Reported measurements

Researchers measured NaBi(MoO4)2 (I41/a, scheelite type, along a, 293 K) and found that its linear thermal expansion coefficient is 9.7 10⁻⁶/K.
When Ge (99.999% purity) is measured, the linear thermal expansion coefficient is 5.9 10⁻⁶/K.
Researchers measured Au0.899Pt0.101 (composition converted from wt%, 1073 K) and found that its linear thermal expansion coefficient is 15 10⁻⁶/K.
Researchers measured SrFeSn(PO4)3 (powder, NZP type, along a, 298 to 1073 K) and found that its linear thermal expansion coefficient is 18 10⁻⁶/K.